Values from experiment

- Ho (lower transition, antiferromagnetic above): Curie temperature (measured) 20 K
- Ni0.89V0.11 (extrapolated from high-field data): Curie temperature (measured) 14 K
- Tb (bulk, ferromagnetic to antiferromagnetic transition): Curie temperature (measured) 220 K
- Tb (ferromagnetic to helical transition): Curie temperature (measured) 218 K
- Cs2MnNiF6 (12R): Curie temperature (measured) 61 K
- Fe (99.9% purity): Curie temperature (measured) 1043 K
- Ni25Co75 (fcc): Curie temperature (measured) 1255 K
- La0.6Sr0.2Ba0.2MnO3 (perovskite): Curie temperature (measured) 354 K
- CeCo4B: Curie temperature (measured) 282 K
- MnAl0.45Fe0.55F5: Curie temperature (measured) 34 K
- GdAl2: Curie temperature (measured) 167 K
- GdFe10Al2 (I4/mmm, ThMn12 type, metastable phase): Curie temperature (measured) 500 K
- TbFe10V2 (I4/mmm, ThMn12 type): Curie temperature (measured) 570 K
- U2N2Bi (tetragonal): Curie temperature (measured) 160 K
- LaFe11.6Si1.4 (polycrystal, first-order transition, on cooling): Curie temperature (measured) 193 K
- La0.837Ca0.098Na0.038Mn0.987O3: Curie temperature (measured) 255 K
- La0.65Ba0.3Na0.05MnO3: Curie temperature (measured) 310 K
- Mn3GaC (polycrystal, cubic antiperovskite, PM to FM; becomes antiferromagnetic below 178 K): Curie temperature (measured) 242 K
- Zr(Fe0.8Co0.2)2 (approximate): Curie temperature (measured) 500 K
- Er (P63/mmc, hcp): Curie temperature (measured) 20 K
- EuCu2P2 (I4/mmm, ThCr2Si2 type, about 13% Cu-deficient sample): Curie temperature (measured) 51 K
- La0.835Sr0.165MnO3 (orthorhombic O*, at zero field): Curie temperature (measured) 256 K
- HoRh2 (Fd-3m, cubic Laves, approximate): Curie temperature (measured) 16 K
- Fe80P13C7 (amorphous, melt-quenched metallic glass): Curie temperature (measured) 586 K
- Co2MnSi (full Heusler): Curie temperature (measured) 985 K
- Mn5Ge2 (κ, low-temperature phase): Curie temperature (measured) 710 K
- Ni54.27Mn21.30Ga24.43 (powder, on heating, stress-relief annealed in vacuum): Curie temperature (measured) 351.7 K
- Lu2V2O7 (Fd-3m, pyrochlore): Curie temperature (measured) 72.5 K
- Cu2MnIn (Fm-3m, Heusler): Curie temperature (measured) 449 K
- NdFe0.8Ni0.2O2.8F0.2: Curie temperature (measured) 675 K
- Pr0.36Bi0.24Sr0.4MnO3: Curie temperature (measured) 252 K
- La0.75Ca0.25MnO3 (film, 18O isotope exchanged): Curie temperature (measured) 217.3 K